Researchers measured GaAs (for Ag) and found that its activation energy of diffusion is 0.8 eV.
When Si (intrinsic diffusion, average of several experimental sources, for P) is measured, the activation energy of diffusion is 3.66 eV.